Measured properties

compound, source, heat capacity [J/(mol K)]
"C (graphite, 283 K)", experimental, 8.061